Experimental results

Measurements on Cu2ZnSnSe4 yield a band gap of 1.0 eV.
By experiment, one obtains for CdTe (F-43m, sphalerite, 298 K) a band gap of 1.44 eV.
Measurements on SiC (P63mc, 6H, 298 K) yield a band gap of 2.9 eV.
Measurements on ZnSnAs2 (F-43m, sphalerite, approximate, high-temperature form, 298 K) yield a band gap of 0.7 eV.
Measurements on Cu2ZnGeS4 (I-4, kesterite, direct) yield a band gap of 1.85 eV.
By experiment, one obtains for AgAlSnSe4 (tetragonal) a band gap of 1.85 eV.
Measurements on VOCl yield a band gap of 2.1 eV.
Measurements on CdGeAs2 (0 K) yield a band gap of 0.53 eV.
By experiment, one obtains for ZnSnP2 (298 K) a band gap of 1.45 eV.
By experiment, one obtains for Cu2MnGeS4 (film) a band gap of 1.7 eV.
By experiment, one obtains for CdSe (direct) a band gap of 1.67 eV.
By experiment, one obtains for Rb8Cd4(Se2)2(PSe4)4 (tetragonal) a band gap of 2.57 eV.
By experiment, one obtains for CaTaO2N (perovskite) a band gap of 2.4 eV.
By experiment, one obtains for GaAs0.20P0.80 (indirect) a band gap of 2.16 eV.
By experiment, one obtains for CdSe (wurtzite, direct, 300 K) a band gap of 1.75 eV.
By experiment, one obtains for GaN (α) a band gap of 3.42 eV.
By experiment, one obtains for CuAlSe2 (thermal gap, 300 K) a band gap of 2.7 eV.
By experiment, one obtains for Cu2O (Pn-3m, cuprite, direct, dipole-forbidden; yellow exciton series limit, exciton series in emission) a band gap of 2.17 eV.
By experiment, one obtains for CsCdTbSe3 ((010) face, orthorhombic) a band gap of 2.67 eV.
Measurements on Mg0.46Zn0.54O (film, RF-sputtered film) yield a band gap of 4.2 eV.
By experiment, one obtains for CdTe (F-43m, zincblende, direct, 300 K) a band gap of 1.5 eV.
By experiment, one obtains for Si (diamond structure) a band gap of 1.11 eV.
By experiment, one obtains for CdTe (cubic) a band gap of 1.42 eV.
By experiment, one obtains for TiO2 (tetragonal) a band gap of 3.05 eV.